When ZnCl2 is measured, the density is 2.91 g/cm³. When Cu2GeSe3 (tetragonal) is measured, the density is 5.46 g/cm³. When Zn3(PO4)2 (monoclinic, 288 K) is measured, the density is 4 g/cm³. Researchers measured Pb(UO2)2V2O8(H2O)5 (curienite) and found that its density is 4.88 g/cm³.